Cr (single-Q state, incommensurate spin-density wave) was studied experimentally, and its Néel temperature equals 310 K.

PrBa2Cu3O6.6 (plane Cu ordering (TN1), approximate) was studied experimentally, and its Néel temperature equals 370 K.

As measured, Ru2MnSn (L21) is found to have a Néel temperature of 296 K.

As measured, RbMg0.45Mn0.55Cl3 is found to have a Néel temperature of 41 K.

As measured, CsMnBr3 (three-dimensional ordering of chain compound) is found to have a Néel temperature of 8.3 K.

As measured, HoMnO3 (perovskite, onset of spin density wave order) is found to have a Néel temperature of 41 K.

FeGe (P6/mmm, CoSn type (B35), tentative attribution) was studied experimentally, and its Néel temperature equals 410 K.

NdRh4B4 (upper of two magnetic transitions) was studied experimentally, and its Néel temperature equals 1.6 K.

Sm2CuO4 (T' structure, ordering of Sm moments, not Cu) was studied experimentally, and its Néel temperature equals 6 K.

As measured, Fe0.4Co0.6Si (P213, B20, helimagnetic ordering) is found to have a Néel temperature of 24 K.

DyNi2B2C (I4/mmm, LuNi2B2C type) was studied experimentally, and its Néel temperature equals 10 K.

Fe2O3 (α, rhombohedral) was studied experimentally, and its Néel temperature equals 950 K.